Values from experiment

composition & method & unit cell \\
\hline
Ca9PbO(PO4)6 (H5_7 type) & experiment & a = 9.45 Å, c = 6.89 Å \\
Sc5Ir4Si10 (P4/mbm, Sc5Co4Si10 type) & experiment & a = 12.335 Å, c = 4.083 Å \\
ZrC0.83 (Fm-3m, fcc (B1), maximum over composition, 298 K) & experiment & a = 4.702 Å \\
KSn5Bi5Se13 (monoclinic) & experiment & a = 13.879 Å, b = 4.205 Å, c = 23.363 Å \\
GdB4 (P4/mbm, tetragonal, UB4 type) & experiment & a = 7.12 Å, c = 4.05 Å \\
EuNi0.5Ge1.5 (P6/mmm, AlB2 type) & experiment & a = 4.184 Å, c = 4.485 Å \\
Pb3(UO2)6H2(PO4)4O4(H2O)12 (dewindtite) & experiment & a = 16.031 Å, b = 17.264 Å, c = 13.605 Å \\
Zn2Cd3CoTe2O12 (cubic) & experiment & a = 12.55 Å \\
Sm (R-3m, Sm type, 298 K) & experiment & a = 3.628 Å, c = 26.231 Å \\
FeNi3 (cP4) & experiment & a = 3.55 Å \\
Ca3Al2P4 (monoclinic, 200 K) & experiment & a = 12.624 Å, b = 9.836 Å, c = 6.447 Å \\
CoSe2 (marcasite) & experiment & a = 4.84 Å, c = 3.6 Å \\
Pb3Bi10S18 (orthorhombic) & experiment & a = 13.366 Å, b = 59.542 Å, c = 4.06 Å \\
Cs3TiF7 (P4/mbm, K3SiF7 type) & experiment & a = 8.473 Å, c = 6.313 Å \\
Ho10Ni9In20 (Ho10Ni9In20 type) & experiment & a = 13.286 Å, c = 9.083 Å \\
Mo2N & experiment & a = 4.17 Å \\
Bi2Sr2YCu2O8 (2212, subcell of modulated structure, 298 K) & experiment & a = 5.39 Å, b = 5.41 Å, c = 30.3 Å \\
BaYb0.5Pa0.5O3 ((NH4)3FeF6 type) & experiment & a = 8.678 Å \\
(NH4)2Ag6Sn3S10 (orthorhombic) & experiment & a = 23.858 Å, b = 6.487 Å, c = 13.399 Å \\
Ni5P2 (hP168) & experiment & a = 13.22 Å, c = 24.632 Å \\
Cu2ZnSiS4 (orthorhombic, wurtzite-derived) & experiment & a = 7.435 Å \\
CaS (face-centred cubic) & experiment & a = 5.686 Å \\
Cu2(OH)3Cl (botallackite type) & experiment & c = 5.73 Å \\
CeCu2Si2 (I4/mmm, polycrystal, ThCr2Si2 type, cast sample, <200 ppm Fe) & experiment & a = 4.103 Å, c = 9.926 Å \\
Na2ZnSi2O6 (chkalovite type) & experiment & a = 21.54 Å, b = 7.139 Å, c = 7.413 Å \\
FePSe (arsenopyrite type, 298 K) & experiment & a = 5.768 Å \\
MgSiO3 (orthoenstatite) & experiment & a = 18.216 Å, b = 8.813 Å, c = 5.179 Å \\
HfP (hexagonal) & experiment & a = 3.65 Å \\
AsSbS3 (getchellite) & experiment & a = 11.857 Å, b = 9.015 Å, c = 10.194 Å \\
Sn24P19.3Cl0.5I7.5 (clathrate-I) & experiment & a = 10.941 Å \\
Yb2S3 (hexagonal) & experiment & a = 6.784 Å, c = 18.29 Å \\
K0.6ReO3 (K content approximate) & experiment & a = 3.895 Å \\